Reported measurements

When AlN (at 500 nm, in the basal plane, 300 K) is measured, the refractive index is 2.2. When Pb4MnFe(VO4)4(H2O)2 (P21/m, at 671 nm, brackebuschite, greatest principal value) is measured, the refractive index is 2.5. Researchers measured Na8(AlSiO4)6Cl2 (P-43n, at 589 nm, sodalite) and found that its refractive index is 1.5. Researchers measured MnCO3 (R-3c, at 589 nm, rhodochrosite, least principal value) and found that its refractive index is 1.6. When KCr(SO4)2(H2O)12 (at 589 nm) is measured, the refractive index is 1.5. Researchers measured MgO (polycrystal, at 9000 nm) and found that its refractive index is 1.4. Researchers measured MgZr(PO4)2(H2O)4 (at 589 nm, middle principal value) and found that its refractive index is 1.6. Researchers measured (NH4)2S2O8 (at 589 nm, monoclinic, greatest principal value, 298 K) and found that its refractive index is 1.6. When SrCO3 (at 589 nm, middle principal value) is measured, the refractive index is 1.7. Researchers measured CaF2 (polycrystal, at 1083 nm) and found that its refractive index is 1.4. When MgF2 (at 400 nm) is measured, the refractive index is 1.4. Researchers measured CuInTe2 (film, at 2480 nm, polycrystalline film, at 0.5 eV, 300 K) and found that its refractive index is 2.7. When As2S3 (amorphous, film, at 1550 nm, 170 nm thick, vacuum evaporated) is measured, the refractive index is 2.3. Researchers measured LiNbO3 (at 435.8 nm, 5 mol% MgO-doped, Li/Nb = 0.97, along c) and found that its refractive index is 2.3. Researchers measured SiC (15R, along c) and found that its refractive index is 2.7. When Ge2Sb2Te5 (amorphous, film, at 650 nm) is measured, the refractive index is 4.1. Researchers measured (NH4)2TiO(SO4)2 (at 589 nm, α, greatest principal value) and found that its refractive index is 1.7. When Ge (nominal over transparency range) is measured, the refractive index is 4. Researchers measured Ag3SbS3 (at 671 nm, pyrargyrite, Li line, along c) and found that its refractive index is 2.9. When Cu2Ca2Si3O10(H2O)2 (at 589 nm, kinoite, least principal value) is measured, the refractive index is 1.6. When AgCl is measured, the refractive index is 2.1. Researchers measured Na3Fe(SO4)3(H2O)3 (at 589 nm, trigonal, in the basal plane) and found that its refractive index is 1.6. Researchers measured CaMgSi2O6 (C2/c, at 589 nm, diopside, synthetic, middle principal value) and found that its refractive index is 1.7. Researchers measured KBr (film, near-infrared) and found that its refractive index is 1.5.